$E_g$(SiSn₂S₄) = 2.0 eV. Consider Cu₂Sn₃S₇, which has a gap of about 0.93 eV.